Reported measurements

In the laboratory, BaMn0.33Ti0.67O2.84 (P63/mmc, 6H, 253 to 323 K) shows a Curie-Weiss temperature of -180 K.

According to lab measurements, Mn3O4 (I41/amd, hausmannite, approximate Curie-Weiss fit at high temperature) has a Curie-Weiss temperature of -564 K.

In the laboratory, Bi0.5Ca0.5Mn0.95V0.05O3 (orthorhombic, fitted between magnetic ordering and charge-ordering temperatures, not high-temperature paramagnetic range) shows a Curie-Weiss temperature of -7 K.

According to lab measurements, Nd (along c) has a Curie-Weiss temperature of -17 K.

According to lab measurements, YbInCu4 (above valence transition) has a Curie-Weiss temperature of -7.2 K.

In the laboratory, Bi0.5Sr0.4Pb0.1Fe0.5Cr0.25Nb0.25O3 (ceramic, double perovskite, before increased pre-sintering, spin-frustrated) shows a Curie-Weiss temperature of 251 K.

According to lab measurements, ErPdSb (F-43m, MgAgAs type) has a Curie-Weiss temperature of -1 K.

According to lab measurements, Mn2Sb2O7 (pyrochlore) has a Curie-Weiss temperature of -33 K.